## K3Rh(NO2)6 (1s, for N)
Lab-measured results
core-level binding energy: 404.3 eV

## ZnSe (Se 3d5/2, for Se)
Lab-measured results
core-level binding energy: 54.9 eV

## Te (4d3/2, for Te)
Lab-measured results
core-level binding energy: 41.9 eV

## Tb (5s, exchange-split, for Tb)
Lab-measured results
core-level binding energy: 45.6 eV

## CeO2 (film, 3d3/2, highest component of multiplet, C 1s at 284.6 eV, for Ce)
Lab-measured results
core-level binding energy: 916.2 eV

## Cu2Se (2p3/2, for Cu)
Lab-measured results
core-level binding energy: 931.9 eV

## YMnO3 (P63cm, film, hexagonal, 2p3/2, oxygen-deficient film (O/Mn about 2.8), for Mn, 298 K)
Lab-measured results
core-level binding energy: 642 eV

## ZnO (P63mc, powder, wurtzite, O 1s, lattice oxygen, C 1s reference at 284.6 eV, for O)
Lab-measured results
core-level binding energy: 530.2 eV

## Al2O3 (O 1s, for O)
Lab-measured results
core-level binding energy: 531.2 eV

## Ca5(PO4)3F (fluorapatite, F 1s, for F)
Lab-measured results
core-level binding energy: 684.3 eV

## TiN (2p, for Ti)
Lab-measured results
core-level binding energy: 455.5 eV

## Fe3O4 (2p3/2, for Fe)
Lab-measured results
core-level binding energy: 710.8 eV

## Si2N2O (amorphous, film, 2p; ammonia-nitrided sol-gel silica film, composition approximate, for Si)
Lab-measured results
core-level binding energy: 101.9 eV

## Li4SiO4 (1s, crystalline, lower-energy of two peaks, for Li)
Lab-measured results
core-level binding energy: 51.1 eV

## NaNO3 (N 1s, referenced to C 1s = 284.6 eV, for N)
Lab-measured results
core-level binding energy: 407.1 eV

## Ba3(VO4)2 (powder, V 2p3/2, for V)
Lab-measured results
core-level binding energy: 516 eV